[lab-measured] P (yellow): melting point = 44 °C
[lab-measured] Be4B (incongruent): melting point = 1140 °C
[lab-measured] HCN: melting point = -14 °C
[lab-measured] KF (Fm-3m, NaCl structure): melting point = 858 °C